Values from experiment

- ZnV2O6 (powder, monoclinic): monoclinic angle β (experimental) 111 °
- Se (monoclinic): monoclinic angle β (experimental) 91 °
- Na0.4003Ca0.5997Mg0.3202Fe0.6798Si2O6 (pyroxene, synthetic): monoclinic angle β (experimental) 106 °
- VO2 (film, metallic monoclinic (mM)): monoclinic angle β (experimental) 123 °
- Fe8.99S10 (pyrrhotite-5C, 100 K): monoclinic angle β (experimental) 90 °
- Cu2Al2(AsO4)2(OH)4(H2O) (luetheite): monoclinic angle β (experimental) 102 °
- Mg2Al2Si8O20(OH)2(H2O)8 (powder, palygorskite, monoclinic): monoclinic angle β (experimental) 108 °
- Na2Ca(SO4)2(H2O)1.5 (antofagastaite): monoclinic angle β (experimental) 105 °